Measured properties

K2As2F10O(H2O) (As(2) to bridging O, for As-O) | measured | bond length 1.71 Å